Experiment gives Zn1.1Ti0.05Zr0.05Fe1.8O4 (α) a static permittivity of 43.
Experiments find that Be3Al2Si6O18 (beryl, along c, 298 K) has a static permittivity of 6.08.
Experiment gives LiF a static permittivity of 8.81.
Experiments find that Pb(Fe0.5Ta0.5)O3 (along polar axis, 300 K) has a static permittivity of 3000.
Experiment gives BeO (ceramic, at 1 MHz) a static permittivity of 7.1.
Experiments find that PbF2 (Fm-3m, fluorite, 298 K) has a static permittivity of 29.
Experiment gives I2 (at 50 kHz to 10 MHz, along b, 298 K) a static permittivity of 3.
Experiment gives Ba3Ni0.35Zn0.65Nb2O9 (ceramic, microwave frequency) a static permittivity of 35.